Values from experiment

composition	hole mobility (experimental) [cm²/(V s)]
Si (purest material, drift, 300 K)	505
Ge (film, maximum achieved, sputter epitaxy film, Hall)	1180
Si (film, 6e+16 carriers per cm³, Ga-doped p-type, LPE from Sn melt, cooled 0.5 C/min)	232
InP (F-43m, sphalerite, 298 K)	200
C (Fd-3m, film, diamond, B-doped layer on highly oriented diamond film on Si, Hall, 180 K)	278
FeSi2 (Cmce, β, p-type, doped)	2
HgBr0.25I1.75	0.1
In0.52Al0.48As (majority carrier, 298 K)	180
GaAs (2e+18 carriers per cm³, p-type, Zn-doped, Bridgman, 300 K)	120
CdTe (300 K)	60
Si (pure material, phonon-limited, 300 K)	450
GaAs (typical value, depends on purity, 298 K)	400
C60 (fullerite, Hall, 298 K)	0.15
Se (trigonal, approximate, p-type, limited by internal barriers)	10
GaN (F-43m, film, zincblende, nominally undoped, p-type, Hall, 120 K)	1250
CuGaO2 (film, 1.7e+18 carriers per cm³, delafossite, p-type epitaxial film, Hall, 298 K)	0.23
C (Fd-3m, film, diamond, boron-doped homoepitaxial single-crystal CVD film, acceptor density 6e17 cm-3, Hall, 340 K)	1200
AlSb (approximate, 300 K)	420
Si (Fd-3m, diamond, intrinsic, 298 K)	450
GaAs (low-field, 300 K)	400
GaAs0.38Sb0.62 (film, vapour-grown single-crystal epitaxial film, 77 K)	15
Hg0.8Cd0.2Te (minority holes in n-type, approximate, 77 K)	700
InSb (approximate value)	700
GaP (298 K)	150